Measured properties

When HgTe (for Hg, 473 to 623 K) is measured, the diffusion prefactor D0 is 2e-08 cm²/s.

When Nb (Im-3m, bcc, dilute limit, for D) is measured, the diffusion prefactor D0 is 0.00052 cm²/s.

When Fe (γ, chemical interdiffusion, 0-0.83 mol% Mo, for Mo, 1423 to 1538 K) is measured, the diffusion prefactor D0 is 0.068 cm²/s.

Researchers measured Mg (P63/mmc, hcp, for Mg, along c, 740 to 908 K) and found that its diffusion prefactor D0 is 1 cm²/s.

When Ag0.472Mg0.528 (Pm-3m, B2, for Ag, 773 to 973 K) is measured, the diffusion prefactor D0 is 0.31 cm²/s.

Researchers measured Fe (γ, for N) and found that its diffusion prefactor D0 is 0.019 cm²/s.

When Ni0.567Co0.433 (for Ni, 1436 to 1683 K) is measured, the diffusion prefactor D0 is 0.69 cm²/s.

Researchers measured Mg2SiO4 (for O, 1523 to 1723 K) and found that its diffusion prefactor D0 is 6.86e-06 cm²/s.

Researchers measured Ni3Al (γ', tracer diffusion, for Ni) and found that its diffusion prefactor D0 is 3.31 cm²/s.

When Cu2O (for In, 873 to 1053 K) is measured, the diffusion prefactor D0 is 2.4e-08 cm²/s.

Researchers measured Be (P63/mmc, hcp, self-diffusion, for Be, along c) and found that its diffusion prefactor D0 is 0.68 cm²/s.

When PbSe (undoped, congruently subliming composition, for Pb, 673 to 1073 K) is measured, the diffusion prefactor D0 is 4.98e-06 cm²/s.

When Au (initial alloy 9.0 at% Ag, for Ag, 1123 to 1273 K) is measured, the diffusion prefactor D0 is 0.029 cm²/s.

Researchers measured Mo2C (from contact interaction study, for C, 1273 to 2048 K) and found that its diffusion prefactor D0 is 810 cm²/s.

When Ni0.703Cr0.297 (for Ni, 1313 to 1548 K) is measured, the diffusion prefactor D0 is 2.9 cm²/s.

When Ti (Im-3m, β (bcc), high-temperature term of two-exponential fit, for Ti) is measured, the diffusion prefactor D0 is 1.09 cm²/s.

Researchers measured Ti (Im-3m, polycrystal, β, for Sc, 1213 to 1863 K) and found that its diffusion prefactor D0 is 0.004 cm²/s.

When Si (singly positive vacancy component, for B) is measured, the diffusion prefactor D0 is 0.41 cm²/s.

When GaAs (F-43m, zincblende, for Au) is measured, the diffusion prefactor D0 is 29 cm²/s.

Researchers measured Cu0.802Sn0.198 (polycrystal, γ, for Sn, 873 to 998 K) and found that its diffusion prefactor D0 is 0.092 cm²/s.

Researchers measured AgBr (dilute solution, for Na, 453 to 723 K) and found that its diffusion prefactor D0 is 8.81 cm²/s.

When Nb (bcc, for Nb) is measured, the diffusion prefactor D0 is 0.524 cm²/s.

Researchers measured W (polycrystal, for Mo, 1973 to 2373 K) and found that its diffusion prefactor D0 is 0.3 cm²/s.

Researchers measured SiO2 (amorphous, film, arsenosilicate source, for As) and found that its diffusion prefactor D0 is 250 cm²/s.